Laboratory data

According to lab measurements, HfO2 (film, ultrathin film on Si, with Si, Si's edge is higher) has a size of the valence band offset of 3 eV.
According to lab measurements, SiO2 (amorphous, film, (111) face, ultra-thin oxide 1.8-3.7 nm on Si(111), charging corrected, with Si) has a size of the valence band offset of 4.36 eV.
According to lab measurements, InN (with GaN) has a size of the valence band offset of 1.05 eV.
According to lab measurements, InAs (with GaSb, GaSb's edge is higher) has a size of the valence band offset of 0.57 eV.
According to lab measurements, GaAs (average over several faces, amorphous and crystalline Ge, with Ge) has a size of the valence band offset of 0.49 eV.
According to lab measurements, InP ((001) face, with CaF2) has a size of the valence band offset of 6.2 eV.
In the laboratory, Ge ((001) face, with GaAs, Ge's edge is higher) shows a size of the valence band offset of 0.51 eV.
According to lab measurements, Ga2O3 (AlN by plasma-enhanced ALD, with AlN, AlN's edge is higher) has a size of the valence band offset of 0.09 eV.
According to lab measurements, CuInSe2 (with CdS) has a size of the valence band offset of 1.2 eV.
According to lab measurements, HfO2 (film, with Si) has a size of the valence band offset of 2.5 eV.
According to lab measurements, CdTe (film, zincblende, textured CdTe(111) film on MoTe2(0001), with MoTe2, MoTe2's edge is higher) has a size of the valence band offset of 0.03 eV.
According to lab measurements, GaAs ((001) face, As-terminated interface, with Ge) has a size of the valence band offset of 0.6 eV.
In the laboratory, GaN (film, wurtzite, GaN grown on InN, strained, with InN) shows a size of the valence band offset of 0.59 eV.
In the laboratory, GaAs (with Ge, Ge's edge is higher) shows a size of the valence band offset of 0.42 eV.
In the laboratory, Ga0.49In0.51P (film, with GaAs, GaAs's edge is higher) shows a size of the valence band offset of 0.238 eV.
In the laboratory, (Al0.65Ga0.35)2O3 (film, ALD Al2O3 on PLD film, type I, with Al2O3, (Al0.65Ga0.35)2O3's edge is higher) shows a size of the valence band offset of 0.33 eV.